Values from experiment

[experimental] Al(OH)3 (P21/c, at 589 nm, gibbsite, middle principal value): refractive index = 1.6
[experimental] CaF2 (nominal value for infrared window): refractive index = 1.4